When AlCrTaTiZrC5 (film, nominal equimolar metals) is measured, the Young's modulus is 303 GPa.

Researchers measured Cu6Sn5 (hexagonal, grain plane normal 33 deg from c-axis, along 33 deg from c) and found that its Young's modulus is 129 GPa.

When Ta (543.7 K) is measured, the Young's modulus is 163.01 GPa.

Researchers measured Cu0.706Zn0.294 (polycrystal) and found that its Young's modulus is 103 GPa.

When Cu (polycrystal, hard-drawn) is measured, the Young's modulus is 124 GPa.

Researchers measured Sn (interpolated between 288 and 318 K, 300 K) and found that its Young's modulus is 47.5 GPa.

When Si3N4 (ceramic, ceramic of density 3.1 g/cm3) is measured, the Young's modulus is 276 GPa.

Researchers measured Nb4AlC3 (ceramic, highly textured sample, along c) and found that its Young's modulus is 353 GPa.